Laboratory data

compound & method & heat of adsorption [eV] \\
\hline
GaAs ((111) face, desorption energy, for Ga) & experiment & 2.48 \\
BN (hexagonal, differential heat, limit of zero coverage, for CFCl3, 273.2 K) & experiment & 0.2641 \\
W (binding energy of single adsorbed atoms, for Rb) & experiment & 2.6 \\
C (graphite, differential heat, limit of zero coverage, for C6H6, 273.2 K) & experiment & 0.3777 \\